Values from experiment

compound	Poisson's ratio (experimental)
Ho2O3 (Ia-3, polycrystal, Mn2O3 type, 298 K)	0.29
Ho (298 K)	0.231